Laboratory data

| compound | unit cell, experimental |
|---|---|
| La6CdGe2S14 (polycrystal) | a = 10.389 Å, c = 5.814 Å |
| ZrSiO4 (I41/amd, zircon, synthetic) | a = 6.604 Å, c = 5.979 Å |
| Cd(OH)2 (hexagonal) | a = 3.475 Å, c = 4.67 Å |
| ErCl3(H2O)6 (298 K) | b = 6.47 Å |
| NbN (Fm-3m, NaCl type (B1)) | a = 4.41 Å |
| TaNb2HfZrTi (Im-3m, polycrystal, bcc) | a = 3.38 Å |
| PbZn0.25Mn0.25Nb0.5O3 (Pm-3m, cubic perovskite) | a = 4.028 Å |
| TiC | a = 4.328 Å |
| CdCl2 (R-3m, CdCl2 type) | a = 3.85 Å, c = 17.46 Å |
| Mo8P5 | a = 9.399 Å, b = 3.209 Å, c = 6.537 Å |
| CsIO3 (cubic perovskite, simple perovskite cell; doubled cell also listed) | a = 4.66 Å |
| Ba0.5Sr0.5MnO3 (P63/mmc, 4H) | a = 5.528 Å, c = 9.147 Å |
| YPd2P2 (I4/mmm, powder, ThCr2Si2 type) | a = 4.053 Å, c = 9.85 Å |
| Zn0.96Ni0.01Co0.03O (P63mc, powder, wurtzite, nominal composition, calcined at 1100 C) | c = 5.198 Å |
| Pb11Sb12S29 (dadsonite) | a = 19.05 Å, b = 4.11 Å, c = 17.33 Å |
| HgI2 (P42/nmc, red) | a = 4.356 Å, c = 12.34 Å |
| CaNH (rock-salt type (radical centres)) | a = 5.16 Å |
| As14In14Pt72 (P4/mmm, powder, TlAsPd5 type) | a = 3.997 Å, c = 7.055 Å |
| Ga0.47In0.53As (zincblende, lattice matched to InP) | a = 5.869 Å |
| Y2MgSe4 (Fd-3m, spinel) | a = 11.57 Å |
| AlN (film, cubic (c-AlN), strained film on MgO(100), 150 mJ, grown at 750 C) | a = 3.972 Å |
| AlN (hexagonal) | a = 3.1 Å, c = 4.965 Å |
| Y2Si3O3N4 (P-421m) | a = 7.59 Å, c = 4.92 Å |
| AmCl2 (PbCl2 type) | a = 8.963 Å, b = 7.573 Å, c = 4.532 Å |
| Ca2Al(OH)6NO3(H2O)2 (nitroaluminate AFm) | a = 5.745 Å, c = 17.235 Å |
| Nb3Os (arc-melted, annealed and quenched) | a = 5.136 Å |
| HoMnO3 (orthorhombic perovskite (high-pressure phase), quenched from high pressure) | a = 5.26 Å, b = 5.84 Å, c = 7.35 Å |
| KNiCl3 (P63cm, 2H-BaNiO3 type) | a = 11.795 Å, c = 5.926 Å |
| K0.13Rb0.87Cl (powder) | a = 6.546 Å |
| BaFe2S4 (I4/m, β) | a = 7.678 Å, c = 5.292 Å |
| HgGa2Se4 (tetragonal) | c = 10.826 Å |
| AlAs | a = 5.65 Å |